Reported measurements

Mo (polycrystal, for C, 1373 to 1473 K) by measurement -> diffusion prefactor D0 0.00028 cm²/s
NiO (oxygen pressure 0.77 to 1.0 atm, for S) by measurement -> diffusion prefactor D0 0.00014 cm²/s
Mg (hexagonal, for Mg) by measurement -> diffusion prefactor D0 1.3 cm²/s
Nb (for Cr, 1226 to 1708 K) by measurement -> diffusion prefactor D0 0.3 cm²/s
Zr0.88Mg0.12O1.88 (Fm-3m, cubic fluorite, high-temperature cubic single-phase region, for O) by measurement -> diffusion prefactor D0 0.0001 cm²/s
Fe0.9523Ni0.0477 (polycrystal, for Ni, 1193 to 1513 K) by measurement -> diffusion prefactor D0 0.015 cm²/s
AlSb (from AlSb growth between Al and Sb layers, for Al) by measurement -> diffusion prefactor D0 0.73 cm²/s
GaAs (for Be, 973 to 1173 K) by measurement -> diffusion prefactor D0 0.66 cm²/s